Values from experiment

According to lab measurements, InP (Mott-Wannier exciton) has an exciton binding energy of 4.8 meV.
According to lab measurements, CdTe (A exciton, 1.6 K) has an exciton binding energy of 11 meV.
In the laboratory, SiC (F-43m, 3C, approximate value) shows an exciton binding energy of 27 meV.
According to lab measurements, GaN (film, approximate, inferred from exciton-exciton interaction lines at high excitation, 1.8 K) has an exciton binding energy of 28 meV.
According to lab measurements, KF (Frenkel exciton) has an exciton binding energy of 900 meV.
According to lab measurements, GaN (A exciton) has an exciton binding energy of 26.4 meV.
According to lab measurements, CsPbBr3 has an exciton binding energy of 37 meV.
In the laboratory, FeSi2 (Cmce, film, β) shows an exciton binding energy of 11 meV.
According to lab measurements, BN (hexagonal) has an exciton binding energy of 130 meV.
In the laboratory, AgCl (indirect exciton, n=1) shows an exciton binding energy of 47 meV.
According to lab measurements, ZnO (approximate, 298 K) has an exciton binding energy of 60 meV.
According to lab measurements, Cu2O (Pn-3m, cuprite) has an exciton binding energy of 150 meV.
In the laboratory, CuGaS2 (Γ4 exciton) shows an exciton binding energy of 39.2 meV.
In the laboratory, CdS shows an exciton binding energy of 28.5 meV.
According to lab measurements, GaSe (Wannier-Mott exciton, from n=1 and n=2 states, 10 K) has an exciton binding energy of 20.4 meV.
According to lab measurements, GaN (P63mc, wurtzite, B exciton) has an exciton binding energy of 22 meV.